compound	activation energy of diffusion (lab-measured) [kJ/mol]
Fe (fcc, for C)	142